Measured properties

Experiments find that FePO4 (Cmcm, powder, ε, orthorhombic CrVO4 type, refit of digitized spectrum, for Fe, 4.2 K) has a hyperfine field of 51 T.
Experiments find that Fe2.5Cr0.5Al0.5Si0.5 (Fe with 3 Fe nearest neighbours, for Fe, 298 K) has a hyperfine field of 14 T.
Experiments find that Fe2O3 (hematite, in natural iron ore, for Fe, 298 K) has a hyperfine field of 52 T.
Experiment gives Fe3O3.996 (powder, magnetite, tetrahedral Fe3+ site, slightly oxygen-deficient, for Fe, 623 K) a hyperfine field of 38 T.
Experiment gives Fe (dilute impurity in iron host, for W) a hyperfine field of 69 T.
Experiment gives Fe (powder, α, unreacted Fe in milled Fe-Co powder, average field, for Fe, 300 K) a hyperfine field of 33 T.
Experiments find that FeOCl (approximate, simple six-line fit, for Fe, 4.2 K) has a hyperfine field of 43 T.
Experiment gives Y2Co7B3 (Co 6i1 site, second of two signals, for Co, 4.2 K) a hyperfine field of 2.8 T.
Experiment gives Gd3Fe5O12 (Ia-3d, garnet, octahedral a1 site, for Fe, 80 K) a hyperfine field of 54 T.
Experiment gives GdCo4B (2c site, for Co, 4.2 K) a hyperfine field of 5.3 T.
Experiments find that CuFeS2 (chalcopyrite, tetrahedral Fe3+, for Fe, 298 K) has a hyperfine field of 36 T.
Experiment gives BaFe11MnO19 (powder, hexaferrite, 4f1 site, for Fe, 300 K) a hyperfine field of 48 T.
Experiments find that K2FeF5 (saturated low-temperature value, for Fe) has a hyperfine field of 41 T.
Experiment gives Fe (dilute W impurity in Fe host, at 187W nucleus, for W) a hyperfine field of 71 T.
Experiment gives Fe2.5Cr0.5Al0.5Si0.5 (Fe with 4 Fe nearest neighbours (A,C site), for Fe, 298 K) a hyperfine field of 19 T.
Experiments find that Fe (α, α-Fe subspectrum in partly nitrided iron on expanded graphite, nitrided at 400 °C, for Fe) has a hyperfine field of 33 T.
Experiments find that Rb2Fe0.02Co0.98F4 (for Fe, 4.2 K) has a hyperfine field of 27 T.
Experiments find that KFeF4 (extrapolated to 0 K, for Fe, 0 K) has a hyperfine field of 54 T.
Experiment gives PrB6 (for Pr, 4.2 K) a hyperfine field of 207 T.
Experiments find that Y2Fe14B (8j1 site, for Fe, 4.2 K) has a hyperfine field of 32 T.
Experiments find that BaFe12O19 (hexaferrite, 2b site, for Fe, 80 K) has a hyperfine field of 42 T.
Experiments find that La2Co14B (4c site, for Co, along c, 4.2 K) has a hyperfine field of 16 T.
Experiment gives BaFe11.5Mn0.5O19 (powder, hexaferrite, 2a site, for Fe, 300 K) a hyperfine field of 50 T.
Experiment gives EuFe2As2 (saturation value, for Eu) a hyperfine field of 26 T.